Experimental results

## Al2Si2O5(OH)4 (dickite)
Lab-measured results
formation enthalpy: -984.1 kcal/mol

## KClO3 (298 K)
Lab-measured results
formation enthalpy: -95.1 kcal/mol

## TiCl2 (298 K)
Lab-measured results
formation enthalpy: -114 kcal/mol

## Tl2S (298 K)
Lab-measured results
formation enthalpy: -20.8 kcal/mol